Measured properties

composition, source, elastic constant C44 [GPa]
"C (graphite, 293 K)", lab-measured, 4.5
"EuSe (Fm-3m, cubic, 77 K)", lab-measured, 23
"Be3Al2Si6O18 (P6/mcc, beryl, 298 K)", lab-measured, 65
NaBrO3, lab-measured, 15
"SiO2 (α (trigonal), 298 K)", lab-measured, 58
"VN (film, cubic, epitaxial single-crystal film on MgO(001), 1.2 um thick)", lab-measured, 138
"Al (cubic, 298 K)", lab-measured, 28
"Cd (hexagonal, isothermal, 293 K)", lab-measured, 18